In the laboratory, Au (at 0 or 20 °C) shows a thermal conductivity of 306 W/(m K). According to lab measurements, CaO (ceramic, 373 K) has a thermal conductivity of 15.3 W/(m K). In the laboratory, ZrB2 (ceramic, hexagonal, indicative value, 1273 K) shows a thermal conductivity of 90 W/(m K). According to lab measurements, In4Se2.35 (lattice part, n-type, Bridgman-grown, along b-c plane, 705 K) has a thermal conductivity of 0.74 W/(m K). According to lab measurements, B4C (ceramic, 298 K) has a thermal conductivity of 28.8 W/(m K). According to lab measurements, Al (grade labelled 28) has a thermal conductivity of 222 W/(m K). According to lab measurements, Te (polycrystal, trigonal, lattice part, electronic part subtracted by Wiedemann-Franz, unintentionally doped p-type, approximate, 298 K) has a thermal conductivity of 1.6 W/(m K). According to lab measurements, Al2O3 (hexagonal, 1273 K) has a thermal conductivity of 5.86 W/(m K). According to lab measurements, BN (ceramic, cubic, 298 K) has a thermal conductivity of 200 W/(m K). In the laboratory, Cu3AsS4 (orthorhombic) shows a thermal conductivity of 3.02 W/(m K). According to lab measurements, GaP (p-type, Hall constant 75 cm3/C at 300 K, 80 K) has a thermal conductivity of 450 W/(m K). According to lab measurements, AlN (P63mc, ceramic, wurtzite, hot-pressed, oxygen impurity likely, 300 K) has a thermal conductivity of 74 W/(m K). In the laboratory, Ge (n-type doped bare substrate, 260 K) shows a thermal conductivity of 74.7 W/(m K). In the laboratory, Sb (from fitted correlation, 900 K) shows a thermal conductivity of 17.229 W/(m K). According to lab measurements, Be (473 K) has a thermal conductivity of 140 W/(m K). In the laboratory, CaO (ceramic, 873 K) shows a thermal conductivity of 8.37 W/(m K). In the laboratory, SiC (high-purity CVD, unirradiated, 298 K) shows a thermal conductivity of 370 W/(m K). According to lab measurements, Cr (300 K) has a thermal conductivity of 93.7 W/(m K). According to lab measurements, MgO (ceramic, approximate, 673 K) has a thermal conductivity of 18 W/(m K). In the laboratory, Fe shows a thermal conductivity of 76.21 W/(m K). In the laboratory, Fe (573 K) shows a thermal conductivity of 57 W/(m K). In the laboratory, BeO (ceramic, substrate ceramic) shows a thermal conductivity of 270 W/(m K). In the laboratory, Al (commercial-purity electrical-grade aluminium, 293 K) shows a thermal conductivity of 218 W/(m K). According to lab measurements, MgO (ceramic, sintered, low porosity, 673 K) has a thermal conductivity of 16 W/(m K).